As measured, CdS (hexagonal, class 6mm) is found to have a piezoelectric coefficient e31 of -0.24 C/m².
Pb(Zr0.53Ti0.47)O3 (film, effective thin-film e31,f; sputtered single-crystal film on MgO) was studied experimentally, and its piezoelectric coefficient e31 equals -6.2 C/m².
As measured, PbZr0.53Ti0.47O3 (film, effective thin-film coefficient e31,f, not bulk e31; (100)-textured) is found to have a piezoelectric coefficient e31 of -12 C/m².
AlN (film, effective thin-film coefficient e31,f, not bulk e31) was studied experimentally, and its piezoelectric coefficient e31 equals -1 C/m².
BaTiO3 (ceramic, poled) was studied experimentally, and its piezoelectric coefficient e31 equals -4.4 C/m².
As measured, CdSe (P63mc, wurtzite) is found to have a piezoelectric coefficient e31 of -0.16 C/m².